Laboratory data

In the laboratory, Ca4B10O19(H2O)7 (at 589 nm, priceite, middle principal value) shows a refractive index of 1.6.
In the laboratory, NaAlO2 (at 589 nm, middle principal value) shows a refractive index of 1.6.
According to lab measurements, InSb (F-43m, at 7000 nm, zinc blende, close to bandgap wavelength) has a refractive index of 4.2.
In the laboratory, NiCl2(H2O)2 (at 589 nm, least principal value, 293 K) shows a refractive index of 1.6.